Values from experiment

## Al2O3 (ceramic, 99.8% Al2O3, 293 to 1273 K)
Experimental results
linear thermal expansion coefficient: 8.6 10⁻⁶/K

## SiC (polycrystal, alpha, recommended value from four sources, 300 K)
Experimental results
linear thermal expansion coefficient: 3.4 10⁻⁶/K

## TiC
Experimental results
linear thermal expansion coefficient: 8.3 10⁻⁶/K

## Y3Al5O12 (ceramic, 298 to 1723 K)
Experimental results
linear thermal expansion coefficient: 9.18 10⁻⁶/K

## TiO2 (in the basal plane, 1273 K)
Experimental results
linear thermal expansion coefficient: 8.8 10⁻⁶/K

## Mg (polycrystal, extruded powder compact, 98.5% purity)
Experimental results
linear thermal expansion coefficient: 28.2 10⁻⁶/K

## Be (P63/mmc, α, hcp, in the basal plane, 1073 K)
Experimental results
linear thermal expansion coefficient: 22 10⁻⁶/K

## Ag (100 K)
Experimental results
linear thermal expansion coefficient: 14.4 10⁻⁶/K

## MgSiO3 (clinoenstatite, 573 to 973 K)
Experimental results
linear thermal expansion coefficient: 13.6 10⁻⁶/K

## Cr2GeC (average over a and c axes)
Experimental results
linear thermal expansion coefficient: 14.5 10⁻⁶/K

## LiF (Fm-3m, rocksalt, 293 K)
Experimental results
linear thermal expansion coefficient: 33.9 10⁻⁶/K

## MoSi2 (ceramic, mean up to 1500 C)
Experimental results
linear thermal expansion coefficient: 9 10⁻⁶/K

## ZrMo2O8 (trigonal, along a, 473 to 973 K)
Experimental results
linear thermal expansion coefficient: -6.4 10⁻⁶/K

## Ta (along fiber axis, 298 K)
Experimental results
linear thermal expansion coefficient: 6.5 10⁻⁶/K

## HfW2O8 (α, cubic, 90 to 300 K)
Experimental results
linear thermal expansion coefficient: -8.8 10⁻⁶/K

## Pt (293 K)
Experimental results
linear thermal expansion coefficient: 8.93 10⁻⁶/K

## Dy (along c, 800 K)
Experimental results
linear thermal expansion coefficient: 23.5 10⁻⁶/K

## Ti2AlC (ceramic)
Experimental results
linear thermal expansion coefficient: 8.2 10⁻⁶/K

## KH2PO4 (in the basal plane, 270 K)
Experimental results
linear thermal expansion coefficient: 25.6 10⁻⁶/K

## Be3Al2Si6O18 (beryl)
Experimental results
linear thermal expansion coefficient: 1.3 10⁻⁶/K

## SrSO4 (celestine, along b, 298 K)
Experimental results
linear thermal expansion coefficient: 18.51 10⁻⁶/K

## SiC (ceramic, alpha, sintered, >98 wt% SiC, bulk density 3.14-3.18 g/cm3, 298 to 973 K)
Experimental results
linear thermal expansion coefficient: 4.02 10⁻⁶/K

## Y (along a, 500 K)
Experimental results
linear thermal expansion coefficient: 5.4 10⁻⁶/K

## HfMgW3O12 (orthorhombic)
Experimental results
linear thermal expansion coefficient: -0.77 10⁻⁶/K

## Cr (173 K)
Experimental results
linear thermal expansion coefficient: 5 10⁻⁶/K

## C (Fd-3m, diamond, 300 K)
Experimental results
linear thermal expansion coefficient: 1.02 10⁻⁶/K

## SiO2 (amorphous, fused silica, 380 K)
Experimental results
linear thermal expansion coefficient: 0.6 10⁻⁶/K

## Fe (α, approximate value, 298 to 373 K)
Experimental results
linear thermal expansion coefficient: 12 10⁻⁶/K

## LuVO4 (I41/amd, approximate literature average, along c)
Experimental results
linear thermal expansion coefficient: 11 10⁻⁶/K

## Os (298 K)
Experimental results
linear thermal expansion coefficient: 5.04 10⁻⁶/K

## SiO2 (quartz, along c, 273 to 840 K)
Experimental results
linear thermal expansion coefficient: 14 10⁻⁶/K

## NaI (4 K)
Experimental results
linear thermal expansion coefficient: 0.032 10⁻⁶/K